Laboratory data

W0.802Re0.198 (523 K) by measurement -> thermal conductivity 50 W/(m K)
Cd (373 K) by measurement -> thermal conductivity 90 W/(m K)
Al2O3 (ceramic, density 3.60 g/cm3) by measurement -> thermal conductivity 17 W/(m K)
NbB2 (ceramic, 300 K) by measurement -> thermal conductivity 24 W/(m K)
LiF by measurement -> thermal conductivity 11 W/(m K)
B4C (ceramic, dense, fine-grained, typical value, 298 K) by measurement -> thermal conductivity 30 W/(m K)
Pu (monoclinic) by measurement -> thermal conductivity 6.74 W/(m K)
Tc (polycrystal, 1000 K) by measurement -> thermal conductivity 55 W/(m K)
La2Zr2O7 (ceramic, 673 K) by measurement -> thermal conductivity 2.27 W/(m K)
(Sm0.5La0.5)2(Zr0.9Ce0.1)2O7 (ceramic, pyrochlore, average over temperature) by measurement -> thermal conductivity 0.91 W/(m K)
Ag (listed for metal coatings, 298 K) by measurement -> thermal conductivity 429 W/(m K)
Ba8Ga16Si30 (Pm-3n, type-I clathrate, 298 K) by measurement -> thermal conductivity 1.4 W/(m K)
Pb (273 K) by measurement -> thermal conductivity 35.12 W/(m K)
Er (293 K) by measurement -> thermal conductivity 14.5 W/(m K)
Al2O3 (ceramic, 99% Al2O3 ceramic, about 3.79 g/cm3) by measurement -> thermal conductivity 25.1 W/(m K)
Ho (polycrystal, approximate, 298 K) by measurement -> thermal conductivity 16 W/(m K)
W (473 K) by measurement -> thermal conductivity 142 W/(m K)
SiC (ceramic, alpha, hot-pressed, 298 K) by measurement -> thermal conductivity 155 W/(m K)
MoAl2 by measurement -> thermal conductivity 6.9 W/(m K)
Ti (300 K) by measurement -> thermal conductivity 21.9 W/(m K)
VN0.75 (100 K) by measurement -> thermal conductivity 11.5 W/(m K)
MgAl2O4 (spinel, 298 K) by measurement -> thermal conductivity 17 W/(m K)
CaMg(CO3)2 (dolomite, average of literature measurements, mostly 20-35 C, 298 K) by measurement -> thermal conductivity 5.1 W/(m K)
Al2O3 (ceramic, 1273 K) by measurement -> thermal conductivity 6.4 W/(m K)
PbTe (Fm-3m, altaite, 300 K) by measurement -> thermal conductivity 2.3 W/(m K)
Al2O3 (773 K) by measurement -> thermal conductivity 13 W/(m K)
Al (EC grade, 99.45% pure, 298 K) by measurement -> thermal conductivity 238 W/(m K)
W (bcc, 873 K) by measurement -> thermal conductivity 126 W/(m K)
SiO2 (quartz, in the basal plane, 773 K) by measurement -> thermal conductivity 3.1 W/(m K)
BeO by measurement -> thermal conductivity 220 W/(m K)
BN (cubic, 296 K) by measurement -> thermal conductivity 740 W/(m K)
SiC (ceramic, low-temperature peak value, 130 K) by measurement -> thermal conductivity 390 W/(m K)